Experimental results

Experiment gives HSbO3(H2O)2 (proton conduction, hydrated, for H) an activation energy of ionic conduction of 0.2 eV.
Experiments find that Li3.45Si0.45P0.55S4 (tetragonal, for Li) has an activation energy of ionic conduction of 0.27 eV.
Experiments find that KAl11O17 (β-alumina, for K) has an activation energy of ionic conduction of 0.294 eV.
Experiment gives LiNaSO4 (ceramic, disordered hexagonal, quenched with a small percentage of Li2CO3, 373 to 475 K) an activation energy of ionic conduction of 0.11 eV.
Experiment gives HClO4(H2O)5.5 (solid, above 165 K, for H) an activation energy of ionic conduction of 0.35 eV.
Experiment gives AgBr (523 to 618 K) an activation energy of ionic conduction of 0.89 eV.
Experiment gives Li5La3Ta2O12 (for Li) an activation energy of ionic conduction of 0.57 eV.
Experiments find that (ThO2)0.974(Y2O3)0.026 (Fm-3m, fluorite, extrinsic, from log(conductivity x T) vs 1/T, includes defect association, for O) has an activation energy of ionic conduction of 1.2 eV.
Experiments find that Ag2HgI4 (α, for Ag, 323 to 366.4 K) has an activation energy of ionic conduction of 0.3705 eV.
Experiments find that PbSnF4 (for F) has an activation energy of ionic conduction of 0.39 eV.
Experiment gives NaCl (intrinsic, from sigma T, for Cl) an activation energy of ionic conduction of 2.08 eV.
Experiment gives Li9.6P3S12 (tetragonal, for Li) an activation energy of ionic conduction of 0.26 eV.